Reported measurements

[experimental] SiO2 (coesite): elastic constant C35 = -39 GPa
[experimental] CaSO4(H2O)2: elastic constant C35 = -17 GPa